Values from experiment

[measured] Ca2B6O11(H2O)5 (colemanite, phase II, hydroxyl O(8)-H(83), primed, for O-H, 253 K): bond length = 1.02 Å
[measured] TlF (shortest bond, first listed Tl site, for Tl-F): bond length = 2.539 Å
[measured] SrMgF4 (Cmcm, for Sr-F): bond length = 2.413 Å
[measured] NaNiHP2O7 (shortest metal-oxygen distance, for Ni-O): bond length = 2.016 Å
[measured] CoSb2 (P21/c, arsenopyrite type, short metal-metal bond, for Co-Co, 298 K): bond length = 3.04 Å
[measured] Mg3SiO4F1.8(OH)0.2 (mean over SiO4 tetrahedra, for Si-O): bond length = 1.63 Å
[measured] TiC (for Ti-C): bond length = 2.16 Å
[measured] Zn (solid, listed as at melting point, for Zn-Zn): bond length = 2.65 Å
[measured] SbCl5(SeOCl2) (one of four inequivalent bonds, for Se-Cl): bond length = 2.11 Å
[measured] Na2SO4 (Cmcm, III, longer of two S-O bonds, for S-O): bond length = 1.485 Å
[measured] SiO2 (α-quartz, average Si-O distance, for Si-O): bond length = 1.61 Å
[measured] Ne (solid, for Ne-Ne, 4 K): bond length = 3.155 Å